Reported measurements

| composition | unit cell, measured |
|---|---|
| Ti4AlN2.89 (P63/mmc, powder, Ti4AlN3 type, P63/mmc) | a = 2.991 Å, c = 23.396 Å |
| Sr4V3O10 (powder, sample contained impurity phases) | a = 3.84 Å, c = 27.9 Å |
| BaMnF4 (orthorhombic) | b = 15.107 Å |
| MnO2 (ramsdellite) | b = 9.32 Å, c = 2.85 Å |